compound	extinction coefficient (lab-measured)
Ag (film, at 1000 nm, 298 K)	6.83
Ga (at 589 nm, solid, melted between cover glasses and recrystallised)	5.43
As2Se3 (at 677 nm, along c)	0.0009
Au (at 800 nm)	4.8984
In0.44Sn0.03O0.53 (amorphous, film, at 500 nm, indium tin oxide, 200 nm thick, grown at room temperature in 10 mtorr oxygen)	0.011
Pt (film, at 588 nm)	3.539
Si3N4 (amorphous, at 275.5 nm, noncrystalline)	0.00022
Cu (at 405 nm)	2.2
PbSe (at 124 nm)	0.5
Al2O3 (at 83.5 nm)	0.98
Se (at 635 nm, along c)	0.5245
GaAs (at 800 nm)	0.068
Ni (film, at 550 nm, indicative, varies with preparation)	3.322
Pd2Si (at 193.7 nm, hexagonal, along c)	1.235
In0.44Sn0.03O0.53 (amorphous, film, at 500 nm, 200 nm film, UV-assisted PLD)	0.011
Ni (film, at 540 nm, evaporated)	3.27
Pt (at 410 nm, 298 K)	2.92
Cu (film, at 650 nm, vacuum-deposited thin film)	3.57
In (at 10000 nm)	51.7
Al2O3 (at 60 nm)	0.725
Ag (film, at 301 nm)	0.964
Fe (at 410 nm, 298 K)	3.12
NaCl (film, at 56000 nm)	4.7
Ag (film, at 370 nm)	1.7
Cu (film, at 22.14 nm)	0.114
Ge (at 633 nm)	0.84
Ni (at 750 nm)	4.36
Al (film, at 300 nm)	3.33
Cu (at 10000 nm)	60.3
ZnSe (film, at 10600 nm)	0.0001
Rh (at 8266 nm)	48.6
Mn (at 589 nm)	3.88